Experiment gives AgBr (for Ag) a Frenkel pair formation energy of 29.4 kcal/mol.

Experiments find that BaF2 (anion Frenkel pair, for F) has a Frenkel pair formation energy of 44 kcal/mol.

Experiment gives UO2 (for O) a Frenkel pair formation energy of 77 kcal/mol.

Experiments find that AgCl has a Frenkel pair formation energy of 31 kcal/mol.